- Nd3Co11B4 (P6/mmm, 6i site, for Co, 2 K): ordered moment (lab-measured) 0.7 μB
- HoIn3 (Pm-3m, for Ho, 4.2 K): ordered moment (lab-measured) 9 μB